Measured properties

composition & method & pressure derivative of the bulk modulus \\
\hline
LiF (isothermal pressure derivative of adiabatic modulus, 298 K) & experiment & 5.12 \\
SiO2 (quartz, bulk modulus fixed at 37.1 GPa, 298 K) & experiment & 6.2 \\
Np (Pnma, α, 298 K) & experiment & 6.6 \\
MgO & experiment & 3.9 \\
Fe3O4 (Fd-3m, magnetite, inverse spinel, adiabatic) & experiment & 5.1 \\
RbH (6-coordinated) & experiment & 3.9 \\
MgO (Fm-3m, polycrystal, periclase, adiabatic modulus, 298 K) & experiment & 4.58 \\
KBr (Fm-3m, NaCl structure, adiabatic, dB_S/dP, 298 K) & experiment & 5.38 \\
Ag (Fm-3m, fcc) & experiment & 5.87 \\
Al (Fm-3m) & experiment & 4.8 \\
Mg3Al2Si3O12 (Ia-3d, pyrope, adiabatic modulus, at about the Debye temperature) & experiment & 4.9 \\
C (graphite, 298 K) & experiment & 8.9 \\